Laboratory data

composition & method & unit cell \\
\hline
Fe0.53Ni0.47 (fcc) & experiment & a = 3.58 Å \\
Ni10P3Sn (T1, Ni10P3Sn type) & experiment & a = 7.677 Å \\